Measured properties

- LiNbO3 (at 1064 nm, d33): second-harmonic coefficient (experimental) -30 pm/V
- KNbO3 (at 852 nm, d33, absolute measurement): second-harmonic coefficient (experimental) 22.3 pm/V
- CdSiP2 (chalcopyrite, d14): second-harmonic coefficient (experimental) 84.5 pm/V
- PbTiO3 (tetragonal, d31): second-harmonic coefficient (experimental) 35.3 pm/V
- LiNbO3 (at 1060 nm, d31, congruent melt, Li/Nb = 0.946): second-harmonic coefficient (experimental) -4.35 pm/V
- LiB3O5 (at 1064 nm, d32): second-harmonic coefficient (experimental) 0.85 pm/V
- BaB2O4 (β, d31): second-harmonic coefficient (experimental) 0.08 pm/V
- ZnS (P63mc, at 1548 nm, α, d15): second-harmonic coefficient (experimental) 4.3 pm/V
- BaTiO3 (tetragonal, d15, bulk): second-harmonic coefficient (experimental) 17 pm/V
- AgGaS2 (d36, for mid-IR use): second-harmonic coefficient (experimental) 12 pm/V
- RbPSe6 (chi(2) rather than d): second-harmonic coefficient (experimental) 149.4 pm/V
- LiNbO3 (d33, congruent): second-harmonic coefficient (experimental) -27.2 pm/V